Laboratory data

Ti3AlC2 (2p, for Al) by measurement -> core-level binding energy 71.9 eV
Cr (L3, for Cr) by measurement -> core-level binding energy 575 eV
FePO4 (film, P 2p3/2, electrodeposited thin layer on CaFeOx, for P) by measurement -> core-level binding energy 133.7 eV
TiO1.90N0.01 (powder, anatase, N 1s, N bound to Ti, for N) by measurement -> core-level binding energy 396 eV